Si3N4 (film, LPCVD silicon nitride film, deposited at 790 C) by measurement -> Young's modulus 290 GPa
Al (polycrystal, nominal value for pipe material) by measurement -> Young's modulus 72.4 GPa